When EuF3 (4f, ionization energy from vacuum level, main peak, for Eu) is measured, the core-level binding energy is 17.5 eV. When TiO2 (Ti 2p3/2, for Ti) is measured, the core-level binding energy is 458.7 eV. Researchers measured NaCrO2 (Cr 2p level, for Cr) and found that its core-level binding energy is 576 eV. When P (2p3/2, for P) is measured, the core-level binding energy is 130 eV. Researchers measured I (4d, doublet unresolved, from valence band top, for I) and found that its core-level binding energy is 50 eV. Researchers measured Pd (4s, for Pd) and found that its core-level binding energy is 87.6 eV. Researchers measured Dy (3d3/2, for Dy) and found that its core-level binding energy is 1332 eV. When K3Rh(NO2)6 (3d5/2, for Rh) is measured, the core-level binding energy is 310.7 eV.